Reported measurements

Task: give the experimental result for La0.6Pr0.1Sr0.3Mn0.9Fe0.1O3.
Answer: Curie temperature 205 K

Q: What Curie temperature has been measured for Yb2Fe17?
A: 255 K.

Q: What Curie temperature has been measured for Nd2Mo2O7 (pyrochlore, ordering of Mo moments)?
A: 93 K.

Q: What Curie temperature has been measured for Sr2Fe0.9V0.1MoO6 (polycrystal, in 0.05 T; partial B-site antisite disorder)?
A: 324 K.

Q: What Curie temperature has been measured for LuFe2 (Fd-3m, C15)?
A: 562 K.

Q: What Curie temperature has been measured for Co0.3Zn0.7Fe2O4 (Fd-3m, spinel)?
A: 355 K.

Q: What Curie temperature has been measured for Fe3Pt (Fm-3m, disordered fcc)?
A: 290 K.

Q: What Curie temperature has been measured for NiFe3N?
A: 760 K.

Q: What Curie temperature has been measured for La0.8Ba0.2Mn0.9Fe0.1O3?
A: 193 K.

Q: What Curie temperature has been measured for La0.7Sr0.3MnO3?
A: 370 K.

Q: What Curie temperature has been measured for Pd0.9445Ni0.0555?
A: 88 K.

Task: give the experimental result for Lu2Co17.
Answer: Curie temperature 1157 K